| formula | melting point [°C], measured |
|---|---|
| Pb (commercial sheet and pipe) | 325 |
| Ti (approximate) | 1668 |
| ThS | 2335 |
| Tl | 305 |